Reported measurements

Task: give the experimental result for Tb0.2Dy0.8Al2 (average per rare-earth atom).
Answer: effective paramagnetic moment 10.6 μB

Task: give the experimental result for UGaNi (polycrystal, modified Curie-Weiss fit, for U).
Answer: effective paramagnetic moment 1.9 μB